Measured properties

Experiment gives Si (amorphous, 298 K) a density of 2.3 g/cm³.
Experiment gives CaAl2(Al2Si2O10)(OH)2 (C2/c, margarite-2M1) a density of 3.069 g/cm³.
Experiments find that Pb3Ge(OH)4(SO4)2(H2O)4 (P63/mmc, fleischerite) has a density of 4.59 g/cm³.
Experiment gives Pb3Sb2S6 (falkmanite, monoclinic, calculated from lattice parameters) a density of 6.06 g/cm³.
Experiment gives KBr (1003 K) a density of 2.465 g/cm³.
Experiment gives SiO (film, evaporated; depends on deposition conditions, 298 K) a density of 2.15 g/cm³.
Experiments find that NdRh1.2Sn4.1 (phase I, primitive cubic, 298 K) has a density of 8.4 g/cm³.
Experiment gives ZnS (P63mc, wurtzite) a density of 4.01 g/cm³.
Experiment gives BaHgSnSe4 (orthorhombic, calculated from X-ray cell) a density of 5.918 g/cm³.
Experiment gives Se (gray) a density of 4.82 g/cm³.
Experiment gives CaO (ceramic, listed as bulk density) a density of 3.32 g/cm³.
Experiments find that Se (alpha monoclinic, 298 K) has a density of 4.39 g/cm³.
Experiment gives ZrS2 (hexagonal) a density of 3.87 g/cm³.
Experiment gives Pb3SeO5 (plumboselite, orthorhombic, X-ray density) a density of 7.952 g/cm³.
Experiment gives BaS a density of 4.33 g/cm³.
Experiment gives Pu (γ, 483 K) a density of 17.19 g/cm³.
Experiments find that Hf3Sb (I-4, powder, Fe3P type, X-ray density) has a density of 12.37 g/cm³.
Experiments find that Mn(NO3)2(H2O)4 (P21/c) has a density of 2.129 g/cm³.
Experiments find that CaZnSiO4(H2O) (clinohedrite, specific gravity of mineral) has a density of 3.33 g/cm³.
Experiments find that NiO (Fm-3m, rock-salt) has a density of 6.82 g/cm³.
Experiment gives SrI2(H2O)6 a density of 2.7 g/cm³.
Experiment gives Mg(AsO3OH)(H2O)4 (Pbca, brassite, calculated from X-ray cell) a density of 2.326 g/cm³.
Experiments find that Yb (Fm-3m, ccp, 298 K) has a density of 6.987 g/cm³.
Experiments find that Mn (electrolytic 99.9%) has a density of 7.4 g/cm³.
Experiments find that SiO2 (P3121, alpha quartz, calculated from lattice constants, 298 K) has a density of 2.647 g/cm³.
Experiments find that B4C (theoretical full density) has a density of 2.51 g/cm³.
Experiments find that Eu has a density of 5.264 g/cm³.
Experiments find that K2S (cubic, 287 K) has a density of 1.805 g/cm³.
Experiments find that Bi (electrolytic, 298 K) has a density of 9.747 g/cm³.
Experiments find that AmCl2 (Pnma, PbCl2 type) has a density of 6.78 g/cm³.
Experiments find that Ag8GeS6 (argyrodite, natural mineral, Freiberg) has a density of 6.15 g/cm³.
Experiments find that AgGaS2 (I-42d, 298 K) has a density of 4.69 g/cm³.